Laboratory data

When GaP (impurity concentration 1e18 cm-3, 300 K) is measured, the hole mobility is 35 cm²/(V s). Researchers measured GaN (weak doping limit, 300 K) and found that its hole mobility is 30 cm²/(V s). Researchers measured ZnSe and found that its hole mobility is 110 cm²/(V s). When ZnSe (F-43m, zincblende, 300 K) is measured, the hole mobility is 80 cm²/(V s).